| formula | Young's modulus [GPa], measured |
|---|---|
| Na (bcc, along [100]) | 2.1 |
| TiC (ceramic, cubic, approximate) | 460 |
| ThO2 (ceramic) | 235 |
| MgO (Fm-3m, ceramic, periclase, technical ceramic of density 3.4 g/cm3, no open porosity) | 250 |
| Re (P63/mmc, hcp, annealed) | 460.91 |
| Si3N4 (whisker) | 380 |
| Ag (>99% purity) | 76 |
| Al2O3 (ceramic, 99.5% pure sintered) | 390 |
| Si3N4 (approximate) | 310 |
| Mo0.9966Si0.0034 (solid solution, 0.34 at.% Si) | 307.5 |
| Au (annealed) | 80 |
| In (300 K) | 12.6 |